{"formula": "SiC (P63mc, 6H, absorption edge)", "source": "experimental", "optical gap [eV]": 2.9}